Values from experiment

LaFeO3 (orthorhombic perovskite) | experimental | unit cell a = 5.569 Å, b = 7.885 Å, c = 5.53 Å
Li3PO4 (high-temperature form, orthorhombic) | experimental | unit cell a = 6.115 Å, b = 10.475 Å, c = 4.923 Å
NaTaO3 (orthorhombic perovskite type) | experimental | unit cell a = 3.885 Å, b = 5.478 Å, c = 5.524 Å
Zr5Si3 (D8_8 or C16) | experimental | unit cell a = 7.87 Å, c = 5.54 Å
La4SnAl7 (P6/mmm, AlB2 type) | experimental | unit cell a = 4.474 Å, c = 4.397 Å
NaNb3O8 (high-pressure form, Ibam) | experimental | unit cell a = 7.324 Å, b = 10.31 Å, c = 7.043 Å
ErNi2B2C (I4/mmm, 298 K) | experimental | unit cell c = 10.582 Å
CaFeSi2O6 (hedenbergite (clinopyroxene)) | experimental | unit cell a = 9.845 Å, b = 9.024 Å, c = 5.245 Å
CsO2 (I4/mmm, tetragonal CaC2 type) | experimental | unit cell a = 4.44 Å
Li(N2H5)SO4 (orthorhombic) | experimental | unit cell a = 9.913 Å, b = 8.969 Å, c = 5.178 Å
Tl3InF6 (α, tetragonal) | experimental | unit cell a = 6.45 Å, c = 9.2 Å
CaFCl (P4/nmm, PbFCl type) | experimental | unit cell a = 3.9 Å
HCrO2 (R-3m, 297 K) | experimental | unit cell a = 2.976 Å, c = 13.36 Å
Ca2P6O17 (P21/c setting) | experimental | unit cell a = 5.753 Å, b = 18.265 Å, c = 7.625 Å
Gd6Cu8Ge8 (Gd6Cu8Ge8 type) | experimental | unit cell a = 14 Å, b = 6.655 Å, c = 4.223 Å
Nb0.511Zr0.430Ta0.059 (bcc, as cast) | experimental | unit cell a = 3.422 Å